Task: give the experimental result for YBa2Cu3O6.88 (approximate, ordered oxygen vacancies).
Answer: superconducting temperature 93 K

Q: What superconducting temperature has been measured for LaSi2 (I41/amd, α-ThSi2 type, approximate)?
A: 2.5 K.

Q: What superconducting temperature has been measured for Ti65Nb25Ta10 (polycrystal, recrystallized 875 C, then cold drawn wire)?
A: 8.6 K.

Task: give the experimental result for TiO (approximate value).
Answer: superconducting temperature 1 K